composition	effective paramagnetic moment (experimental) [μB]
DyRu2Ge2 (for Dy)	10.5
K4Fe(CN)6 (singlet ground state, no unpaired spins, for Fe, 300 K)	0.35
Nd (P63/mmc, dhcp (ABAC), from slope below 145 K, for Nd)	3.45
TbH2.01 (for Tb)	9.8
DyBe13 (above 9 K, for Dy)	10.5
TbCu2Ge2 (for Tb)	9.7
UN (Fm-3m, NaCl type, approximate, for U)	3.1
MnF4 (for Mn, 90 to 295 K)	3.84